Reported measurements

Experiment gives GdNi5 (Haucke phase) a saturation moment per atom of 1.13 μB. Experiments find that UCo5.3 (rhombohedral) has a saturation moment per atom of 0.381 μB.